The band gap of Mo6S3Br6 (1.64 eV) is narrower than that of Bi2Mo2O9 (3.1 eV). For MoSe2, the band gap is 1.1 eV. What is the band gap of PbMo6Se8? It has none, as it is a metal.